Laboratory data

- MnNiGe (Pnma, TiNiSi type): Néel temperature (measured) 346 K
- Ni(IO3)2(H2O)2 (powder, upper of two transitions, weak ferromagnetism from canting): Néel temperature (measured) 3.1 K
- NiCl2 (layered hexagonal): Néel temperature (measured) 50 K
- Nd (hc stacking, hexagonal sites): Néel temperature (measured) 19 K
- CsMn0.966Cu0.034Cl3(H2O)2: Néel temperature (measured) 4.32 K
- La2MgIrO6 (double perovskite, weak ferromagnetic insulator): Néel temperature (measured) 12 K
- Nd (lower transition, cubic sites order): Néel temperature (measured) 7.8 K
- MnO (uniaxial stress of 200 bar along [111]): Néel temperature (measured) 118.5 K
- KVF3 (Pm-3m, cubic perovskite): Néel temperature (measured) 120 K
- Ba2MnWO6 (Fm-3m, double perovskite): Néel temperature (measured) 9 K
- CeMgZn2 (polycrystal, upper of two antiferromagnetic transitions): Néel temperature (measured) 5.4 K
- CuO: Néel temperature (measured) 225 K